Reported measurements

composition, source, diffusion prefactor D0 [cm²/s]
"TiO2 (extrinsic, in air, for Ti, 1173 to 1573 K)", measured, 0.064
"Ag0.876In0.124 (for In, 773 to 1173 K)", measured, 0.57
"Pr (for Zn, 1100 to 1200 K)", measured, 0.63
"Fe (Im-3m, polycrystal, α, ferromagnetic, for Sn, 973 to 1033 K)", measured, 5.4